Reported measurements

Task: give the experimental result for ThS2.
Answer: bulk modulus 195 GPa

Q: What bulk modulus has been measured for Ba2DyAlO5 (ceramic)?
A: 68.9 GPa.